## HgSe
Measured results
static permittivity: 25

## GaAs (at 10 kHz, 298 K)
Measured results
static permittivity: 12

## Al2O3 (ceramic, approximate, insulating washer)
Measured results
static permittivity: 9.5

## I2 (orthorhombic, along a, 300 K)
Measured results
static permittivity: 6